Measured properties

composition & method & unit cell \\
\hline
CoCO3 (R-3c, G0_1) & experiment & a = 4.659 Å, c = 14.957 Å \\
Co5Zn21 (γ-brass) & experiment & a = 8.92 Å \\